By experiment, one obtains for Fe a vacancy formation energy of 154 kJ/mol.

Measurements on Au yield a vacancy formation energy of 95 kJ/mol.